Experimental results

- Pt0.95Ir0.05: linear thermal expansion coefficient (lab-measured) 9 10⁻⁶/K
- Ti (α, 293 to 473 K): linear thermal expansion coefficient (lab-measured) 9.4 10⁻⁶/K
- Gd: linear thermal expansion coefficient (lab-measured) 8.28 10⁻⁶/K
- Cu (polycrystal, commercial M4 grade, 293 K): linear thermal expansion coefficient (lab-measured) 17.3 10⁻⁶/K
- Cr (800 K): linear thermal expansion coefficient (lab-measured) 10.8 10⁻⁶/K
- CaGdAlO4 (Yb-doped, along c): linear thermal expansion coefficient (lab-measured) 14.49 10⁻⁶/K
- Yb (500 K): linear thermal expansion coefficient (lab-measured) 26.3 10⁻⁶/K
- Si3N4 (ceramic, sintered, density 3.25 g/cm3, 293 to 1273 K): linear thermal expansion coefficient (lab-measured) 3.2 10⁻⁶/K
- LiB3O5 (along c, 573 K): linear thermal expansion coefficient (lab-measured) -54.4 10⁻⁶/K
- SiC (alpha, 1000 K): linear thermal expansion coefficient (lab-measured) 5.3 10⁻⁶/K
- Se (P3121, grey, hexagonal, along c, 233 to 288 K): linear thermal expansion coefficient (lab-measured) -17.89 10⁻⁶/K
- LiZr2P3O12 (along a): linear thermal expansion coefficient (lab-measured) -3.8 10⁻⁶/K